Laboratory data

Task: give the experimental result for BeAl2O4 (298 to 1273 K).
Answer: linear thermal expansion coefficient 8 10⁻⁶/K

Task: give the experimental result for Ca10(PO4)6(OH)2 (hydroxyapatite, precipitated, along a, 293 to 873 K).
Answer: linear thermal expansion coefficient 12.2 10⁻⁶/K

Task: give the experimental result for AlN (hexagonal, in the basal plane, 293 to 1073 K).
Answer: linear thermal expansion coefficient 5.27 10⁻⁶/K

Task: give the experimental result for Fe (ingot iron).
Answer: linear thermal expansion coefficient 12.2 10⁻⁶/K

Task: give the experimental result for Pd80Si20 (amorphous).
Answer: linear thermal expansion coefficient 13 10⁻⁶/K

Task: give the experimental result for V (body-centered cubic, 296 to 1173 K).
Answer: linear thermal expansion coefficient 10.41 10⁻⁶/K

Q: What linear thermal expansion coefficient has been measured for ZrN (mean over unstated temperature range)?
A: 7.2 10⁻⁶/K.

Q: What linear thermal expansion coefficient has been measured for Al2O3 (R-3c, sapphire, along a)?
A: 6.062 10⁻⁶/K.

Task: give the experimental result for Ni (82 to 289 K).
Answer: linear thermal expansion coefficient 10.12 10⁻⁶/K

Q: What linear thermal expansion coefficient has been measured for Ni (673 K)?
A: 16.29 10⁻⁶/K.

Q: What linear thermal expansion coefficient has been measured for NbC?
A: 7 10⁻⁶/K.

Task: give the experimental result for AlPO4 (cristobalite type, 1273 to 1773 K).
Answer: linear thermal expansion coefficient -3 10⁻⁶/K

Task: give the experimental result for SrFe12O19 (P63/mmc, magnetoplumbite, in the basal plane, 293 K).
Answer: linear thermal expansion coefficient 7 10⁻⁶/K

Task: give the experimental result for BPO4 (I-4, powder, low-cristobalite type, along c, 298 to 1173 K).
Answer: linear thermal expansion coefficient 2.1 10⁻⁶/K

Q: What linear thermal expansion coefficient has been measured for KH2PO4 (in the basal plane, 200 K)?
A: 21.6 10⁻⁶/K.

Q: What linear thermal expansion coefficient has been measured for Co (room temperature or 0-100 C mean)?
A: 12.4 10⁻⁶/K.

Task: give the experimental result for Ti (polycrystal, alpha, commercial purity, 99.5% Ti, 298 to 811 K).
Answer: linear thermal expansion coefficient 9.9 10⁻⁶/K

Q: What linear thermal expansion coefficient has been measured for Al (soft, 273 to 373 K)?
A: 23.8 10⁻⁶/K.

Task: give the experimental result for W0.75Re0.25 (annealed, 1273 K).
Answer: linear thermal expansion coefficient 5.04 10⁻⁶/K

Task: give the experimental result for KMg3(Si3Al)O10F2 (C2/m, fluor-phlogopite, mean, below 400 C, along a*).
Answer: linear thermal expansion coefficient 9.4 10⁻⁶/K

Q: What linear thermal expansion coefficient has been measured for LiB3O5 (along a, 273 K)?
A: 107.1 10⁻⁶/K.

Q: What linear thermal expansion coefficient has been measured for ThGeO4 (I41/a, α, scheelite, along c, 293 to 1293 K)?
A: 7.5 10⁻⁶/K.

Task: give the experimental result for Zr.
Answer: linear thermal expansion coefficient 6.11 10⁻⁶/K

Task: give the experimental result for Bi (trigonal, 298 K).
Answer: linear thermal expansion coefficient 13.5 10⁻⁶/K

Task: give the experimental result for Cu (Fm-3m, fcc, 293 K).
Answer: linear thermal expansion coefficient 16.7 10⁻⁶/K

Task: give the experimental result for Ar (solid, 10 K).
Answer: linear thermal expansion coefficient 40 10⁻⁶/K

Task: give the experimental result for Er2(MoO4)3 (orthorhombic, mean linear, 298 to 1073 K).
Answer: linear thermal expansion coefficient -7.56 10⁻⁶/K

Task: give the experimental result for La2O3 (ceramic, 298 to 773 K).
Answer: linear thermal expansion coefficient 10.5 10⁻⁶/K

Q: What linear thermal expansion coefficient has been measured for SiC (1273 K)?
A: 4 10⁻⁶/K.

Q: What linear thermal expansion coefficient has been measured for Bi (100 K)?
A: 12.3 10⁻⁶/K.

Task: give the experimental result for Cd(CN)2 (298 K).
Answer: linear thermal expansion coefficient -33.5 10⁻⁶/K

Q: What linear thermal expansion coefficient has been measured for CaF2 (910.5 K)?
A: 36.75 10⁻⁶/K.